## Lu2O3 (polycrystal, 298 K)
Experimental results
static permittivity: 13

## KH2PO4 (KDP, low frequency, along c)
Experimental results
static permittivity: 20

## Ca0.75Sm0.25Ti0.75Al0.25O3 (ceramic, at microwave frequency)
Experimental results
static permittivity: 51

## Bi6Zn2Ta4O21 (ceramic, β, low-temperature form (L-BZT), microwave frequency)
Experimental results
static permittivity: 66

## HgS (cinnabar, from infrared measurement, along c, 298 K)
Experimental results
static permittivity: 32

## Sr3ZnNb2O9 (ceramic, at 9.2 GHz)
Experimental results
static permittivity: 40

## BaMgF4 (along a)
Experimental results
static permittivity: 15

## Na0.5K0.5NbO3 (ceramic, poled, effective value for high-frequency thickness-mode transducer, along poling axis)
Experimental results
static permittivity: 310

## SiO2 (amorphous, film, sputtered)
Experimental results
static permittivity: 3.8

## ZnSO4(H2O)7
Experimental results
static permittivity: 6.2

## GaP (F-43m, zincblende)
Experimental results
static permittivity: 11

## Ba(Zn0.5W0.5)O3 (ceramic, microwave frequency)
Experimental results
static permittivity: 29

## C (Fd-3m, film, diamond, CVD diamond film)
Experimental results
static permittivity: 5.5

## TiO2 (P42/mnm, rutile, at 75 cm wavelength, in the basal plane)
Experimental results
static permittivity: 89

## NiFe2O4 (Fd-3m, polycrystal, inverse spinel, 298 K)
Experimental results
static permittivity: 21

## LiTaO3 (small-signal, along c, 298 K)
Experimental results
static permittivity: 45

## ZnS (unclamped, component 11, at 10 kHz, 77 K)
Experimental results
static permittivity: 8.1

## CaTiO3 (ceramic, at 10 kHz, pellet sintered at 1100 C, powder from combustion, 298 K)
Experimental results
static permittivity: 128

## Be3Al2(SiO3)6 (beryl, long-wave electrical value, natural crystal, along c)
Experimental results
static permittivity: 5.5

## CaCO3 (293 K)
Experimental results
static permittivity: 8.2

## Ba0.85Bi0.15Zn0.075Sn0.075Ti0.85O3 (ceramic)
Experimental results
static permittivity: 1100

## Bi4Ti2.98Nb0.01Ta0.01O12 (ceramic, at 100 kHz, 298 K)
Experimental results
static permittivity: 168

## Al2O3 (R-3c, sapphire, at 10 GHz, highest of the anisotropic values, 298 K)
Experimental results
static permittivity: 12

## Si (diamond, 4.2 K)
Experimental results
static permittivity: 12

## LiH3(SeO3)2 (component eps22, 298 K)
Experimental results
static permittivity: 13

## BeO (ceramic, at 1 MHz, sintered commercial ceramic)
Experimental results
static permittivity: 6.5

## SmTaTi0.25Zr0.75O6 (ceramic, microwave frequency)
Experimental results
static permittivity: 25

## Sr(NO3)2 (cubic)
Experimental results
static permittivity: 5.3

## PbTe (Fm-3m, cubic)
Experimental results
static permittivity: 400

## BaTi0.95Zr0.05O3 (ceramic, poled piezoelectric ceramic, eps33 along poling axis)
Experimental results
static permittivity: 1400

## Al2O3 (sapphire, at microwave frequency)
Experimental results
static permittivity: 9.4

## RbBr (300 K)
Experimental results
static permittivity: 4.8